[experimental] CuI (polycrystal, α, for Cu): activation energy of diffusion = 0.25 eV